Values from experiment

[measured] Ca0.9Sm0.1TiO3 (ceramic, orthorhombic perovskite, 298 K): unit cell = a = 5.439 Å, b = 7.641 Å, c = 5.38 Å
[measured] UIn0.6Ni4.4 (F-43m, UNi5 type): unit cell = a = 6.849 Å
[measured] NH4BH4 (Fm-3m, powder): unit cell = a = 6.978 Å
[measured] HfGeO4 (I41/a, scheelite): unit cell = a = 4.85 Å, c = 10.5 Å
[measured] CdHg(SCN)4 (tetragonal): unit cell = a = 11.487 Å
[measured] Cu2CoSiS4 (tetragonal): unit cell = a = 5.264 Å
[measured] SmNi4B (P6/mmm, 298 K): unit cell = c = 6.956 Å
[measured] ThS2 (powder, PbCl2 type): unit cell = b = 7.264 Å
[measured] Sc2Cl2C (P-3m1, Ta2S2C type): unit cell = a = 3.4 Å, c = 8.858 Å
[measured] Nb0.703Rh0.297 (P42/mnm, σ): unit cell = a = 9.869 Å, c = 5.106 Å
[measured] Nb2InC (P63/mmc, Cr2AlC type): unit cell = c = 14.37 Å
[measured] NH4IO4 (I41/a, H0_4 type): unit cell = a = 5.95 Å, c = 12.83 Å
[measured] TlNiS2 (powder, hexagonal): unit cell = a = 12.275 Å, c = 19.318 Å
[measured] GaLi(PO3)4: unit cell = a = 8.244 Å, b = 9.044 Å, c = 12.54 Å
[measured] PuNi5 (P6/mmm, CaZn5 type, Ni-rich): unit cell = a = 4.861 Å, c = 3.982 Å
[measured] Rb2MgF4 (I4/mmm, K2NiF4 type): unit cell = a = 4.055 Å, c = 13.79 Å
[measured] LiNbO3 (R3c, congruent composition, Li-deficient, 298 K): unit cell = a = 5.151 Å, c = 13.865 Å
[measured] Ag6HgSiSe6 (orthorhombic γ-phase): unit cell = a = 7.675 Å, b = 7.677 Å, c = 10.854 Å
[measured] TbCo2B2C (298 K): unit cell = a = 3.525 Å, c = 10.518 Å
[measured] ZnGa2O4 (Fd-3m, spinel): unit cell = a = 8.334 Å
[measured] Nb5Si3 (I4/mcm, β, W5Si3 type): unit cell = a = 10.026 Å, c = 5.071 Å
[measured] U (α, orthorhombic A20, 293 K): unit cell = a = 2.854 Å, b = 5.868 Å, c = 4.957 Å
[measured] Tm2S2O: unit cell = a = 8.156 Å, b = 6.796 Å, c = 6.774 Å
[measured] LaC2 (I4/mmm, tetragonal, 1173 K): unit cell = a = 4 Å, c = 6.58 Å